Values from experiment

## Mo0.407Ta0.593 (300 K)
Lab-measured results
Vickers hardness: 418 kgf/mm²

## BN (cubic)
Lab-measured results
Vickers hardness: 6500 kgf/mm²

## UN (Fm-3m, rock salt)
Lab-measured results
Vickers hardness: 455 kgf/mm²

## Dy (polycrystal, approximate, evaluated value, 298 K)
Lab-measured results
Vickers hardness: 55 kgf/mm²

## Pd (99.99%, vacuum annealed 3 h at 1300 C, 1273 K)
Lab-measured results
Vickers hardness: 9 kgf/mm²

## Ni0.75W0.25 (polycrystal, nanocrystalline electrodeposit, 12 nm grains, annealed 873 K for 24 h in vacuum)
Lab-measured results
Vickers hardness: 1450 kgf/mm²

## SiB6
Lab-measured results
Vickers hardness: 2254 kgf/mm²

## Al2O3 (ceramic)
Lab-measured results
Vickers hardness: 2400 kgf/mm²